Values from experiment

## CoFe (polycrystal, γ, for Fe, 1285 to 1437 K)
Experimental results
activation energy of diffusion: 68.5 kcal/mol

## Co0.7Ni0.3 (polycrystal, ferromagnetic region, for Ni, 1045 to 1172 K)
Experimental results
activation energy of diffusion: 68.5 kcal/mol

## NiCr2O4 (for Cr)
Experimental results
activation energy of diffusion: 76 kcal/mol

## MgO (extrinsic, migration energy, for Cr)
Experimental results
activation energy of diffusion: 68 kcal/mol